Laboratory data

Rb2Fe(SeO4)2(H2O)6 by measurement -> density 2.819 g/cm³
Ag0.82La3SnS7 (hexagonal, calculated from lattice parameters, 298 K) by measurement -> density 4.999 g/cm³
Cd (rounded value, 298 K) by measurement -> density 8.6 g/cm³
Au0.788Cu0.212 by measurement -> density 17.52 g/cm³
Na2SO4 (Fddd, thenardite, calculated from measured cell) by measurement -> density 2.674 g/cm³
Ca3Er2Sn3S12 (hexagonal, calculated from X-ray cell) by measurement -> density 4.51 g/cm³
AgFe2S3 (Cmcm, sternbergite, 298 K) by measurement -> density 4.303 g/cm³
K2UO2(SO4)2(H2O)2 (orthorhombic) by measurement -> density 3.363 g/cm³
Mg2FeH6 by measurement -> density 2.72 g/cm³
PtAs2 (Pa-3, sperrylite, natural mineral, directly measured) by measurement -> density 10.58 g/cm³
Sm (P63/mmc, β, hcp, phase stabilised by impurities, 723 K) by measurement -> density 7.353 g/cm³
Na2In2GeS6 (monoclinic, from X-ray cell) by measurement -> density 3.255 g/cm³